Measured properties

Researchers measured MoO3 (298 K) and found that its heat capacity is 17.92 cal/(mol K).
When Bi (rhombohedral) is measured, the heat capacity is 6.2 cal/(mol K).
Researchers measured CeS (293 K) and found that its heat capacity is 11.94 cal/(mol K).
When CsClO4 (298 K) is measured, the heat capacity is 25.71 cal/(mol K).
Researchers measured Mo3Si (293 K) and found that its heat capacity is 22.33 cal/(mol K).
When UN (Fm-3m, NaCl type, 298 K) is measured, the heat capacity is 11.43 cal/(mol K).
When CaSO4 (α, soluble, 298 K) is measured, the heat capacity is 23.95 cal/(mol K).
When Dy (P63/mmc, hcp) is measured, the heat capacity is 6.58 cal/(mol K).